Values from experiment

Experiments find that PbTe (Fm-3m, rock-salt) has a Debye temperature of 136 K.

Experiment gives W a Debye temperature of 400 K.

Experiments find that PdH0.88 (approximate, virtually equal to pure Pd, calorimetric, 1.2 to 4.2 K) has a Debye temperature of 275 K.

Experiments find that Be has a Debye temperature of 1374 K.

Experiments find that Y2O3 (cubic) has a Debye temperature of 465 K.

Experiment gives Ni (measured at about half the Debye temperature) a Debye temperature of 450 K.

Experiments find that Al (Fm-3m, fcc) has a Debye temperature of 394 K.

Experiment gives LiCl (near 0 K, from T^3 law, calorimetric) a Debye temperature of 422 K.

Experiment gives P (red, 298 K) a Debye temperature of 800 K.

Experiments find that I (fit of Debye model to heat capacity, calorimetric) has a Debye temperature of 106 K.

Experiments find that KBr (from low-temperature heat capacity, calorimetric) has a Debye temperature of 177 K.

Experiment gives PbMo6S8 (powder, low-temperature limit, ball-milled non-superconducting powder, calorimetric) a Debye temperature of 235 K.

Experiment gives Tc (hexagonal) a Debye temperature of 422 K.

Experiments find that Na (low-temperature limit where available, calorimetric) has a Debye temperature of 152 K.

Experiments find that MoC0.5 (β, hexagonal, computed per mole of metal atoms only, calorimetric) has a Debye temperature of 531 K.

Experiments find that Li (Im-3m, bcc) has a Debye temperature of 352 K.

Experiment gives Zn59Mg29Y12 (icosahedral quasicrystal (Bergman-type), calorimetric) a Debye temperature of 350 K.

Experiment gives Mg (calorimetric) a Debye temperature of 396 K.

Experiment gives Fe2SiO4 (derived from measured elastic moduli at T, elastic, 500 K) a Debye temperature of 501 K.

Experiments find that Se has a Debye temperature of 152 K.

Experiments find that Tb (α', calorimetric, 0 K) has a Debye temperature of 169.6 K.